Experiment gives BiBO3 (monoclinic) a unit cell of a = 6.585 Å, b = 5.027 Å, c = 8.349 Å.